Values from experiment

[lab-measured] WF6 (triple point at 55.1 kPa): melting point = 2 °C